{"formula": "SrCl2 (Fm-3m, fluorite)", "source": "experimental", "zone-centre TO phonon [cm⁻¹]": 147}
{"formula": "C (Fd-3m, diamond, triply degenerate zone-centre mode)", "source": "experimental", "zone-centre TO phonon [cm⁻¹]": 1330}